- PtO (298 K): formation enthalpy (lab-measured) -56.52 kJ/mol